Values from experiment

Task: give the experimental result for Ra.
Answer: melting point 699.8 °C